Values from experiment

| composition | elastic constant C33 [GPa], lab-measured |
|---|---|
| Be3Al2Si6O18 (beryl, 298 K) | 277.6 |
| CaAl2Si2O8 (anorthite, 298 K) | 156 |